Reported measurements

Researchers measured Th (polycrystal, 298 K) and found that its shear modulus is 30.8 GPa.
When TiB2 (hexagonal) is measured, the shear modulus is 263 GPa.
Researchers measured ZrH1.66 (face-centred cubic) and found that its shear modulus is 50 GPa.
When KCoF3 (Pm-3m, cubic perovskite, Hill average of measured single-crystal elastic constants, 298 K) is measured, the shear modulus is 36.92 GPa.
Researchers measured MgO (derived from single-crystal compliances, along [110], 298 K) and found that its shear modulus is 121.9 GPa.
Researchers measured Ag (fcc, commercial purity) and found that its shear modulus is 28 GPa.
Researchers measured Ta and found that its shear modulus is 70 GPa.
Researchers measured Ag and found that its shear modulus is 30.3 GPa.